Bandgap
- Tl₄GeSe₄: 1.6 eV
- cadmium thiogermanate (Cd₄GeS₆): 2.52 eV
- Mn₃Ge: 0 eV
- K₄GeSe₄: 2.46 eV